Laboratory data

| formula | activation energy of diffusion [kJ/mol], experimental |
|---|---|
| Au (dilute, for Pt) | 201 |
| Mo0.12U0.88 (γ, chemical interdiffusion, for Mo) | 219 |